Values from experiment

Na (Im-3m, bcc, 293 K) | experimental | thermal conductivity 135 W/(m K)
SiC (ceramic, sintered, average of commercial grades) | experimental | thermal conductivity 80 W/(m K)
Ni (500 K) | experimental | thermal conductivity 72.2 W/(m K)
TiB2 (ceramic, 300 K) | experimental | thermal conductivity 65 W/(m K)
SiC (F-43m, β, 400 K) | experimental | thermal conductivity 121 W/(m K)
BeO (ceramic, commercial sintered ceramic) | experimental | thermal conductivity 240 W/(m K)
KCl (195 K) | experimental | thermal conductivity 10.4 W/(m K)
Si (solid at the melting point) | experimental | thermal conductivity 25 W/(m K)